## Ag3Sn (298 K)
Experimental results
formation enthalpy: -16.8 kJ/mol

## Cu3P (hexagonal, 298 K)
Experimental results
formation enthalpy: -151 kJ/mol

## Cs2SO4 (298.15 K)
Experimental results
formation enthalpy: -1442.4 kJ/mol

## Mg(NO3)2 (298 K)
Experimental results
formation enthalpy: -790.21 kJ/mol

## Fe3O4 (298 K)
Experimental results
formation enthalpy: -1130 kJ/mol

## Na2SO4 (orthorhombic, 298 K)
Experimental results
formation enthalpy: -1387.1 kJ/mol

## Cr7C3 (298 K)
Experimental results
formation enthalpy: -184.5 kJ/mol

## Ca3Al2O6(H2O)6 (298 K)
Experimental results
formation enthalpy: -5510.3 kJ/mol

## Nb2N (298 K)
Experimental results
formation enthalpy: -252.7 kJ/mol

## Cu3(CO3)2(OH)2 (P21/c, azurite, 298 K)
Experimental results
formation enthalpy: -1632 kJ/mol

## Ag2O (298 K)
Experimental results
formation enthalpy: -31.15 kJ/mol

## Co0.93Se (recalculated from high-temperature measurements, 298.15 K)
Experimental results
formation enthalpy: -57.4 kJ/mol

## Ag2O (298.15 K)
Experimental results
formation enthalpy: -31.05 kJ/mol

## LiBr (Fm-3m, NaCl type, 298 K)
Experimental results
formation enthalpy: -350.2 kJ/mol

## (NH4)2O(Al2O3)3(SO3)4(H2O)6
Experimental results
formation enthalpy: -10078 kJ/mol

## AgTl3Te2 (298 K)
Experimental results
formation enthalpy: -147.3 kJ/mol